Laboratory data

- InAs (for Se, 1123 K): solid solubility (lab-measured) 3.9e+20 per cm³
- SiC (P63mc, (0001) face, 6H, silicon face, for Al, 2073 K): solid solubility (lab-measured) 5e+20 per cm³
- CdTe (at Cd pressure 8e5 Pa, for P, 1173 K): solid solubility (lab-measured) 9e+19 per cm³
- InP (maximum, for S): solid solubility (lab-measured) 2e+19 per cm³
- Si (in solid at the melting point, for C): solid solubility (lab-measured) 3.5e+17 per cm³
- SiC (P63mc, (0001) face, 6H, carbon face, for Al, 2273 K): solid solubility (lab-measured) 9e+19 per cm³
- Si (bulk silicon, for Au, 873 K): solid solubility (lab-measured) 3e+13 per cm³
- Si (for Ga, 1373 K): solid solubility (lab-measured) 3.2e+19 per cm³